Values from experiment

In the laboratory, AgBr (from specific heat at T near half the Debye temperature, calorimetric) shows a Debye temperature of 140 K.

According to lab measurements, La (α, calorimetric, 0 K) has a Debye temperature of 150 K.

According to lab measurements, Zn (fit where Cv is about half the Dulong-Petit value, calorimetric) has a Debye temperature of 234 K.

In the laboratory, MgO (elastic, 1300 K) shows a Debye temperature of 857 K.

In the laboratory, GaAs (calorimetric, 210 K) shows a Debye temperature of 356 K.

In the laboratory, Mn (α, elastic, 0 K) shows a Debye temperature of 485 K.

According to lab measurements, Te (low-temperature value) has a Debye temperature of 153 K.

According to lab measurements, Mn has a Debye temperature of 420 K.

In the laboratory, Pt (fitted to heat capacity near half the Dulong-Petit value, calorimetric) shows a Debye temperature of 230 K.

In the laboratory, Mo (low-temperature limit, calorimetric) shows a Debye temperature of 440 K.

In the laboratory, KCl (Fm-3m, NaCl structure, near 0 K, elastic, 0 K) shows a Debye temperature of 236.1 K.

In the laboratory, MnBi (LTP (low-temperature phase), NiAs type, calorimetric) shows a Debye temperature of 145 K.